Laboratory data

## KMg2B11O19(H2O)9 (at 589 nm, kaliborite, middle principal value)
Measured results
refractive index: 1.5

## Na2Mg3Al2Si8O22(OH)2 (C2/m, at 589 nm, glaucophane II, greatest principal value)
Measured results
refractive index: 1.6

## NaAl(SO4)2(H2O)11 (at 589 nm, mendozite, artificial, water content uncertain (11-12 H2O), middle principal value)
Measured results
refractive index: 1.5

## NH4Ga(SO4)2(H2O)12 (at 589 nm, alum, 288 to 294 K)
Measured results
refractive index: 1.5

## CsLu(SO4)2(H2O)4 (P21/c, at 665 nm, least principal value)
Measured results
refractive index: 1.5

## Ce2Pt3(CN)12(H2O)18 (at 589 nm, middle principal value)
Measured results
refractive index: 1.7

## CuGaSe2 (film, at 810 nm)
Measured results
refractive index: 2.7

## KAlSi3O8 (at 589 nm, microcline, triclinic, middle principal value)
Measured results
refractive index: 1.5

## Zn(NH3)2Br2 (at 589 nm, greatest principal value)
Measured results
refractive index: 1.7

## LiIO3 (at 633 nm, along c)
Measured results
refractive index: 1.7

## GaAs (near laser emission wavelength)
Measured results
refractive index: 3.6

## MgSO3(H2O)6 (at 589 nm, hexagonal, along c)
Measured results
refractive index: 1.5